PbZrO3 (orthorhombic perovskite, 298 K) by measurement -> unit cell a = 5.88 Å, b = 11.79 Å, c = 8.23 Å